Experiments find that NaCl (halite, 298.15 K) has a formation enthalpy of -411 kJ/mol.

Experiment gives XeF4 (solid, 298 K) a formation enthalpy of -277 kJ/mol.

Experiment gives Zn2SiO4 a formation enthalpy of -1640 kJ/mol.

Experiments find that Be2SiO4 (trigonal, 298 K) has a formation enthalpy of -2150 kJ/mol.

Experiments find that SnBi8Te13 (Bi2Te3-based solid solution, 298 K) has a formation enthalpy of -421 kJ/mol.

Experiment gives NH4N3 (orthorhombic, 298 K) a formation enthalpy of 115 kJ/mol.

Experiments find that MoCl4 (298 K) has a formation enthalpy of -477 kJ/mol.

Experiments find that C (Fd-3m, diamond, 298.15 K) has a formation enthalpy of 1.9 kJ/mol.

Experiments find that SbF3 (Ama2, 298 K) has a formation enthalpy of -909 kJ/mol.

Experiment gives ZnSnAs2 a formation enthalpy of -59 kJ/mol.

Experiments find that ThC (cubic, 298 K) has a formation enthalpy of -126 kJ/mol.

Experiments find that OsSi2 has a formation enthalpy of -115 kJ/mol.

Experiment gives NiSb (hexagonal, 298 K) a formation enthalpy of -84 kJ/mol.

Experiments find that In2Te3 (β) has a formation enthalpy of -199 kJ/mol.

Experiment gives TeO2 (298 K) a formation enthalpy of -324 kJ/mol.

Experiment gives HgS (metacinnabar, 298.15 K) a formation enthalpy of -54 kJ/mol.